Reported measurements

composition	magnetic order (experimental)
La2CuO4 (slightly oxygen deficient)	antiferromagnetic
BiFeO3 (G-type with spiral spin structure)	antiferromagnetic
PuP (4.2 K)	ferromagnetic
FeS (troilite, Fe1-xS, x near 0)	antiferromagnetic
GdNiIn (Fe2P type)	ferromagnetic
Fe0.47Rh0.53 (Pm-3m, powder, CsCl type)	antiferromagnetic
CsNiF3 (P63/mmc, BaNiO3 type, three-dimensional order below 2.61 K; ferromagnetic chains)	antiferromagnetic
CeCu2Ge2 (I4/mmm, ThCr2Si2 type)	antiferromagnetic
HoMnO3 (orthorhombic perovskite, E-type collinear zigzag order)	antiferromagnetic
TlNiF3 (6H)	ferrimagnetic
Y3CoNi12B2	ferromagnetic
La0.33Sr0.67FeO3 (charge-ordered)	antiferromagnetic
Sr3Ir2O7 (collinear, moments along c-axis)	antiferromagnetic
CoSO4	antiferromagnetic
Bi0.8Ba0.2Fe0.8Ti0.2O3 (perovskite, collinear G-type)	antiferromagnetic
Cr (Im-3m, bcc, incommensurate)	antiferromagnetic